Laboratory data

formula	density (measured) [g/cm³]
Cr7C3 (trigonal)	6.9
Cs2S5(H2O) (P-1, triclinic)	2.98